B5.6C (298 K) | experimental | elastic constant C33 534.54 GPa
(NH4)2SO4 | experimental | elastic constant C33 36 GPa
SiO2 (α-cristobalite, 298 K) | experimental | elastic constant C33 42.4 GPa
Al2O3 (sapphire, 298 K) | experimental | elastic constant C33 491.1 GPa
Al4SiO8 (mullite, 298 K) | experimental | elastic constant C33 352.1 GPa
Zn (hexagonal) | experimental | elastic constant C33 64 GPa
Lu (P63/mmc, hcp, 77.2 K) | experimental | elastic constant C33 83.35 GPa
K0.8Na0.2NbO3 (constant field, [001]c-poled multidomain crystal, effective 4mm symmetry, 298 K) | experimental | elastic constant C33 146 GPa